PdSSe
Gap: 0.65 eV

Li2BaSnSe4
Gap: 2.18 eV